As measured, NH4H2PO4 (KDP type, 298 K) is found to have a unit cell of a = 7.5 Å, c = 7.55 Å.
ZrFe2 (Fd-3m, C15) was studied experimentally, and its unit cell equals a = 7.06 Å.
As measured, SnF2 (monoclinic, 293 K) is found to have a unit cell of a = 13.46 Å, b = 4.92 Å, c = 13.86 Å.
As2S3 (orpiment) was studied experimentally, and its unit cell equals a = 4.26 Å, b = 9.58 Å, c = 12.19 Å.
MgO (Fm-3m, room temperature or extrapolated to static limit) was studied experimentally, and its unit cell equals a = 4.19 Å.
Hg4GeS6 (low-temperature, monoclinic) was studied experimentally, and its unit cell equals c = 12.35 Å.
As measured, FeSe (P4/nmm, alpha, PbO (B10) type) is found to have a unit cell of a = 3.77 Å, c = 5.53 Å.
As measured, NaAlSi3O8 (low albite) is found to have a unit cell of a = 8.14 Å, c = 7.16 Å.
As measured, CsBSi2O6 (I41/acd, kirchhoffite, tetragonal, natural mineral) is found to have a unit cell of a = 13.02 Å, c = 12.9 Å.
OsB1.2 (P-6m2, WC type, approximate composition) was studied experimentally, and its unit cell equals a = 2.88 Å, c = 2.87 Å.
MgSiO3 (orthopyroxene) was studied experimentally, and its unit cell equals a = 18.25 Å, b = 8.81 Å, c = 5.2 Å.
As measured, NaTaO3 (Pm-3m, cubic perovskite type (E21)) is found to have a unit cell of a = 3.89 Å.